Measurements on GaN (α, 300 K) yield an electron mobility of 1245 cm²/(V s).

Measurements on Ge (approximate value) yield an electron mobility of 3500 cm²/(V s).

Measurements on SiC (P63mc, 6H, in the basal plane) yield an electron mobility of 400 cm²/(V s).

By experiment, one obtains for Ge (purest material, drift, 300 K) an electron mobility of 3900 cm²/(V s).

Measurements on GaN (P63mc, film, wurtzite, n-type, 3 um film on a-plane sapphire, AlN buffer, in the basal plane, Hall, 300 K) yield an electron mobility of 367 cm²/(V s).

By experiment, one obtains for In2O3 (film, 1.2e+21 carriers per cm³, Sn-doped (ITO), laser-irradiated, deposited at 300 C, Hall) an electron mobility of 57 cm²/(V s).

By experiment, one obtains for InP (n-type, relatively pure, approximate peak value, Hall, 60 K) an electron mobility of 140000 cm²/(V s).

By experiment, one obtains for SnO2 (film, 5.8e+20 carriers per cm³, Sb-doped, ALD film) an electron mobility of 12 cm²/(V s).

Measurements on ZnO (P63mc, zincite, lattice mobility) yield an electron mobility of 200 cm²/(V s).

By experiment, one obtains for InP (7.8e+15 carriers per cm³, undoped, n-type, LEC-grown, Hall) an electron mobility of 3771 cm²/(V s).

By experiment, one obtains for Cr3Se4 (n-type, synthesised from the elements, Hall) an electron mobility of 36 cm²/(V s).

By experiment, one obtains for SiC (P63mc, 9e+15 carriers per cm³, 6H, n-type, compensated, 873 K) an electron mobility of 21 cm²/(V s).

Measurements on GaN (film, 1e+19 carriers per cm³, undoped n-type, residual impurities, approximate) yield an electron mobility of 60 cm²/(V s).

By experiment, one obtains for In2O3 (film, 4.5e+20 carriers per cm³, oxygen-deficient, deposited at 150 °C on PET, 250 nm thick, Hall) an electron mobility of 35 cm²/(V s).

By experiment, one obtains for ZnO (P63mc, film, 6.9e+17 carriers per cm³, wurtzite, n-type, undoped, repeated growth and annealing in O2) an electron mobility of 26.8 cm²/(V s).

Measurements on Ga0.47In0.53As (film, 1.1e+16 carriers per cm³, undoped n-type epitaxial layer on InP, nearly lattice matched, Hall, 300 K) yield an electron mobility of 9020 cm²/(V s).